Measured properties

Measurements on Mg (polycrystal, hexagonal, 298 K) yield a thermal conductivity of 172.5 W/(m K). By experiment, one obtains for MgAl2O4 (ceramic, spinel, 3-10% porosity, 373 K) a thermal conductivity of 13.8 W/(m K). Measurements on SiC (β, 673 K) yield a thermal conductivity of 70 W/(m K). Measurements on Pt0.899Ir0.101 (273 K) yield a thermal conductivity of 30.936 W/(m K).